## SnO2 (P42/mnm, rutile, natural crystal, optical absorption)
Measured results
optical gap: 3.54 eV

## InAs (polycrystal, approximate optical threshold, optical absorption, 298 K)
Measured results
optical gap: 0.35 eV

## ZnO (P63mc, film, wurtzite, sol-gel polycrystalline film, annealed at 600 C, optical transmittance)
Measured results
optical gap: 3.27 eV

## BiOI (powder, tetragonal, indirect, UV-vis diffuse reflectance, 298 K)
Measured results
optical gap: 1.75 eV

## Eu2O3 (valence band to empty 4f, optical)
Measured results
optical gap: 4.2 eV

## SnS2 (monolayer, single layer, 0.61 nm thick)
Measured results
optical gap: 2.23 eV

## SnO2 (film, doped with 1 wt% Sb)
Measured results
optical gap: 3.76 eV

## Cu3N (film, indirect Tauc gap, N-rich film sputtered in N2+Ar at 5.0 Pa, surface oxidised, transmission)
Measured results
optical gap: 1.45 eV